Measured properties

formula & method & unit cell \\
\hline
Ag3Rh(CN)6 (trigonal) & experiment & a = 7.01 Å, c = 7.35 Å \\
Ti7O13 (β, triclinic, nonconventional body-centred cell, 298 K) & experiment & a = 5.537 Å, b = 7.132 Å, c = 38.152 Å \\